Laboratory data

In the laboratory, Mg0.85Fe0.15SiO3 (orthopyroxene, orthopyroxene, 85% enstatite) shows an elastic constant C22 of 165.4 GPa.